Reported measurements

Yb0.45Y2.55Al5O12 (101 K) | lab-measured | thermal conductivity 16.4 W/(m K)
Bi (in the basal plane, 77 K) | lab-measured | thermal conductivity 27 W/(m K)
SiC (ceramic, alpha, sintered, 298 K) | lab-measured | thermal conductivity 90.4 W/(m K)
H2O (P63/mmc, ice Ih, 73.15 K) | lab-measured | thermal conductivity 8.9 W/(m K)
Mg2Al4Si5O18 (ceramic, cordierite, bulk density 2.50 g/cm3) | lab-measured | thermal conductivity 4 W/(m K)
Ta (200 K) | lab-measured | thermal conductivity 58 W/(m K)
Sr0.85La0.15TiO3 (873 K) | lab-measured | thermal conductivity 3 W/(m K)
Nb (2000 K) | lab-measured | thermal conductivity 79.1 W/(m K)